Laboratory data

Experiment gives CaMnSi2O6 (at 589 nm, johannsenite, least principal value) a refractive index of 1.7.
Experiment gives BaBr2 (at 589 nm, single index listed) a refractive index of 1.8.
Experiment gives K2Cr2O7 (at 589 nm, α, triclinic, greatest principal value) a refractive index of 1.8.
Experiment gives CsCl (Fm-3m, at 589 nm, rock-salt, high-temperature phase) a refractive index of 1.5.
Experiments find that Si (mean over 1.1-6.5 um range) has a refractive index of 3.5.
Experiments find that MgBaF4 (at 589 nm, greatest principal value) has a refractive index of 1.5.
Experiments find that Na5Al3F14 (at 589 nm, chiolite, greatest principal value) has a refractive index of 1.3.
Experiments find that KH2PO4 (at 546 nm, tetragonal -42m, along c) has a refractive index of 1.5.
Experiments find that YbBO3 (at 589 nm, middle principal value) has a refractive index of 1.8.
Experiments find that AlF(OH)2 (P21/c, at 589 nm, zharchikhite, greatest principal value) has a refractive index of 1.6.
Experiments find that BeSO4(H2O)4 (at 656 nm, along c) has a refractive index of 1.4.
Experiment gives PdCl2 (at 589 nm, own structural type, least principal value) a refractive index of 2.1.
Experiment gives KAlSiO4 (at 589 nm, kalsilite, natural crystal, about 95% K end-member, along c) a refractive index of 1.5.
Experiments find that BaSnO3 (at 355 nm, melt-grown) has a refractive index of 2.4.
Experiment gives (PNF2)4 (P21/c, monoclinic, least principal value) a refractive index of 1.4.
Experiments find that (KMgClSO4)4(H2O)11 (at 589 nm, kainite, least principal value) has a refractive index of 1.5.
Experiments find that AlN (film) has a refractive index of 2.
Experiment gives AgBr (at 9930 nm, cubic) a refractive index of 2.2.
Experiment gives CaTiSiO5 (C2/c, at 486.1 nm, titanite, middle principal value) a refractive index of 1.9.
Experiments find that (NH4)3HP2O7(H2O)1 (P-1, at 589 nm, triclinic, greatest principal value) has a refractive index of 1.5.
Experiments find that Fe0.95Mn0.05SiO3 (at 589 nm, clinoferrosilite, least principal value) has a refractive index of 1.8.
Experiment gives CdS (at 589 nm, hexagonal, point group 6mm, along c) a refractive index of 2.5.
Experiments find that CaF2 (polycrystal, at 600 nm, Irtran 3) has a refractive index of 1.4.
Experiments find that C (Fd-3m, at 589 nm, diamond, mean value) has a refractive index of 2.4.
Experiment gives CsH2AsO4 (in the basal plane) a refractive index of 1.6.
Experiment gives Mg0.6Fe0.4SiO3 (at 589 nm, orthopyroxene, middle principal value) a refractive index of 1.7.
Experiment gives Zn3(AsO4)2(H2O)2 (at 589 nm, warikahnite, least principal value) a refractive index of 1.7.
Experiments find that HgS (at 10000 nm, cinnabar, along c) has a refractive index of 2.9.
Experiment gives Ca2SiO4 (at 589 nm, γ, greatest principal value) a refractive index of 1.7.
Experiments find that NaBr (at 210 nm) has a refractive index of 2.1.
Experiments find that ZnS (at 2200 nm, Irtran 2) has a refractive index of 2.3.
Experiments find that CaCO3 (R-3c, at 589 nm, calcite, average over directions) has a refractive index of 1.6.